Measured properties

Q: What piezoelectric coefficient e15 has been measured for CdS (P63mc, wurtzite)?
A: -0.18 C/m².

Q: What piezoelectric coefficient e15 has been measured for BaTiO3 (ceramic, poled, 298 K)?
A: 11 C/m².

Task: give the experimental result for Pb(Mg0.2333Nb0.4667Ti0.30)O3 ([001]-poled, multidomain, macroscopic 4mm, 298 K).
Answer: piezoelectric coefficient e15 14 C/m²

Task: give the experimental result for (Pb0.94Sr0.06)(Ti0.47Zr0.53)O3 (ceramic, poled ceramic).
Answer: piezoelectric coefficient e15 13 C/m²